{"formula": "CdSe (cubic cell)", "source": "measured", "unit cell": "a = 6.05 Å"}
{"formula": "Ge10Sb2Te13 (Fm-3m, powder, cubic NaCl type, 473 K)", "source": "measured", "unit cell": "a = 6.003 Å"}